Measured properties

formula, source, melting point [K]
"O2 (solid, triple point, at 0.00152 at)", experimental, 54
Al (freezing point), experimental, 933
P2S3, experimental, 563
Pa, experimental, 1840
Na6P6O18, experimental, 883
O2 (γ (cubic)), experimental, 54
Lu, experimental, 1940
Ho, experimental, 1730
NdB6 (congruent), experimental, 2880
Ra, experimental, 975
H2Se, experimental, 207
HBO2 (III), experimental, 449
La2SiO5, experimental, 2200
NiAl3 (incongruent (peritectic)), experimental, 1130
"Ar (Fm-3m, fcc)", experimental, 84
"Al (Fm-3m, fcc)", experimental, 933